Reported measurements

In the laboratory, CdTe (cubic (-43m)) shows a band gap of 1.6 eV.

In the laboratory, Ag2SrSiS4 (tetragonal) shows a band gap of 2.1 eV.

In the laboratory, Pb0.99Ge0.01Te (53 K) shows a band gap of 0.2 eV.

According to lab measurements, In0.94Ga0.06As0.82Sb0.18 (film, emission peak, undoped n-type layer lattice-matched to GaSb, electroluminescence, 298 K) has a band gap of 0.3 eV.

According to lab measurements, GaN (3C, direct) has a band gap of 3.3 eV.

In the laboratory, Li2CuMo2O8 (n-type, solid-state synthesised) shows a band gap of 1.5 eV.

In the laboratory, (Cs6Cl)2Cs5(Ga15Ge9Se48) shows a band gap of 2.9 eV.

According to lab measurements, ZnSe (low temperature, photoluminescence excitation) has a band gap of 2.8 eV.